Laboratory data

## U (900 K)
Experimental results
thermal conductivity: 41 W/(m K)